Some typical values of the band-gap energy are 1.4 eV for CuTeI and 0.88 eV for Cu₃YSe₃.